composition & method & melting point [°C] \\
\hline
CdI2 (P-3m1, CdI2 type) & experiment & 388 \\
GdCl3 & experiment & 605 \\
AlCl3 (at 2.5 atm) & experiment & 192.5 \\
Ag2In2GeSe6 (monoclinic) & experiment & 690 \\